FeSi2 (high-temperature form (H)) was studied experimentally, and its melting point equals 1220 °C.
As measured, Mg5Tl2 (congruent) is found to have a melting point of 413 °C.
XeF5RuF6 (orthorhombic) was studied experimentally, and its melting point equals 152 °C.
As measured, XeF4 (solid) is found to have a melting point of 117 °C.
As measured, RbGa2Br7 (incongruent) is found to have a melting point of 125 °C.
PbF4 was studied experimentally, and its melting point equals 600 °C.
Bi (metallic allotrope) was studied experimentally, and its melting point equals 271 °C.
As measured, CrO3 (orthorhombic) is found to have a melting point of 185 °C.
As measured, PdCl2 (decomposes at the same temperature) is found to have a melting point of 680 °C.
As measured, Ba2TiSi2O8 is found to have a melting point of 1440 °C.
BaCl2 was studied experimentally, and its melting point equals 956 °C.
EuTe (cubic) was studied experimentally, and its melting point equals 1530 °C.